Q: What refractive index has been measured for Ca4H(PO4)3(H2O)2.5 (at 589 nm, least principal value, 298 K)?
A: 1.576.

Q: What refractive index has been measured for SiO2 (amorphous, film, at 550 nm, dual ion beam sputtered)?
A: 1.48.